Values from experiment

[lab-measured] H2O (hexagonal ice): longitudinal speed of sound = 3.99 km/s
[lab-measured] RbCoF3 (Pm-3m, perovskite (cubic), Hill average from single-crystal constants, 295 K): longitudinal speed of sound = 5.286 km/s
[lab-measured] InSb (298 K): longitudinal speed of sound = 3.66 km/s
[lab-measured] Al2O3 (corundum): longitudinal speed of sound = 11 km/s
[lab-measured] TlGaSe2 (along [001]): longitudinal speed of sound = 2.67 km/s
[lab-measured] SiC (ceramic, sintered, 1273 K): longitudinal speed of sound = 11.57 km/s
[lab-measured] K2Ca2Mg(SO4)4(H2O)2 (polyhalite): longitudinal speed of sound = 5.3 km/s
[lab-measured] LiTaO3 (along [001]): longitudinal speed of sound = 6.19 km/s
[lab-measured] Ag (approximate): longitudinal speed of sound = 3.6 km/s
[lab-measured] Mg1.86Fe0.14SiO4 (olivine, along [010]): longitudinal speed of sound = 7.725 km/s
[lab-measured] Be: longitudinal speed of sound = 13.18 km/s
[lab-measured] Al2SiO5 (Pnnm, andalusite, Reuss average of single-crystal stiffnesses): longitudinal speed of sound = 9.573 km/s
[lab-measured] SiO2 (polycrystal, α-quartz): longitudinal speed of sound = 6.2 km/s
[lab-measured] HIO3 (α, along c): longitudinal speed of sound = 2.44 km/s
[lab-measured] Fe (quasi-isotropic, 298 K): longitudinal speed of sound = 5.889 km/s
[lab-measured] GaAs: longitudinal speed of sound = 5.12 km/s
[lab-measured] SiO2 (quartz): longitudinal speed of sound = 6.05 km/s
[lab-measured] Al: longitudinal speed of sound = 6.25 km/s
[lab-measured] PbMoO4 (scheelite, along [001]): longitudinal speed of sound = 3.63 km/s
[lab-measured] SiO2 (α, along X): longitudinal speed of sound = 5.7 km/s
[lab-measured] MgBaF4 (orthorhombic, Hill average of measured single-crystal constants, 293 K): longitudinal speed of sound = 4.807 km/s
[lab-measured] Ni2SiO4 (Pnma, olivine, Hill average of single-crystal constants, 298 K): longitudinal speed of sound = 7.445 km/s
[lab-measured] GaP: longitudinal speed of sound = 6.3 km/s
[lab-measured] NaCl (298 K): longitudinal speed of sound = 4.53 km/s